{"formula": "Ni0.5Mg0.5O (700 K)", "source": "experimental", "thermal conductivity [W/(m K)]": 2.72}
{"formula": "Al2O3 (sapphire, along c, 223 K)", "source": "experimental", "thermal conductivity [W/(m K)]": 70}
{"formula": "Ni2MnGa (300 K)", "source": "experimental", "thermal conductivity [W/(m K)]": 15.6}
{"formula": "SiO2 (amorphous, 373 K)", "source": "experimental", "thermal conductivity [W/(m K)]": 1.5}
{"formula": "Cu (high purity, 77 K)", "source": "experimental", "thermal conductivity [W/(m K)]": 570}
{"formula": "Bi10Sb30Te60 (3.5e+19 carriers per cm³, p-type, in the basal plane, 300 K)", "source": "experimental", "thermal conductivity [W/(m K)]": 1.4}
{"formula": "AlN (ceramic, sintered substrate with a few % sintering aid)", "source": "experimental", "thermal conductivity [W/(m K)]": 180}
{"formula": "Pt (1273 K)", "source": "experimental", "thermal conductivity [W/(m K)]": 92}
{"formula": "Sb (600 K)", "source": "experimental", "thermal conductivity [W/(m K)]": 17.2}
{"formula": "Pd (500 K)", "source": "experimental", "thermal conductivity [W/(m K)]": 75}
{"formula": "Na (bcc, 298 K)", "source": "experimental", "thermal conductivity [W/(m K)]": 131.4}
{"formula": "BeO (ceramic, 99.5% pure)", "source": "experimental", "thermal conductivity [W/(m K)]": 251}
{"formula": "UN (fcc, 298 K)", "source": "experimental", "thermal conductivity [W/(m K)]": 14.6}
{"formula": "UO2 (1273 K)", "source": "experimental", "thermal conductivity [W/(m K)]": 2.8}
{"formula": "Te (in the basal plane, 80 K)", "source": "experimental", "thermal conductivity [W/(m K)]": 6.2}
{"formula": "Co (solid at the melting point, 1768 K)", "source": "experimental", "thermal conductivity [W/(m K)]": 45}